Reported measurements

As measured, Al (at 387.4 nm) is found to have a refractive index of 0.46.
As measured, Al2O3 (at 589 nm, cubic) is found to have a refractive index of 1.696.
As measured, PbFCl (at 589 nm, middle principal value) is found to have a refractive index of 2.145.
As measured, NH4H2PO4 (at 694 nm, in the basal plane, 293 K) is found to have a refractive index of 1.52.
As measured, CaAl2(Al2Si2O10)(OH)2 (at 589 nm, margarite, least principal value) is found to have a refractive index of 1.632.
As measured, LiF (film, at 248 nm) is found to have a refractive index of 1.37.
Cs2UO2Cl4 (at 589 nm, greatest principal value) was studied experimentally, and its refractive index equals 1.687.
As measured, K2Ca(CO3)2 (at 589 nm, in the basal plane) is found to have a refractive index of 1.53.
As measured, K1.65(NH4)0.35SO4 (at 589 nm, taylorite (NH4-arcanite), approximate composition, middle principal value) is found to have a refractive index of 1.5037.
As measured, LiNbO3 (at 632.8 nm, in the basal plane) is found to have a refractive index of 2.3.
As measured, TiO2 (P42/mnm, at 434 nm, rutile, in the basal plane) is found to have a refractive index of 2.8587.
LiNbO3 (at 3390 nm, along c) was studied experimentally, and its refractive index equals 2.073.
As measured, In2O3 is found to have a refractive index of 1.958.
As measured, CdTe (infrared optical material) is found to have a refractive index of 2.7.
As measured, Mg3Ce2(NO3)12(H2O)24 (at 589 nm, along c) is found to have a refractive index of 1.5176.
As measured, NaLi1.5Al7.5(BO3)3Si6O18(OH)4 (R3m, at 589 nm, elbaite, in the basal plane) is found to have a refractive index of 1.646.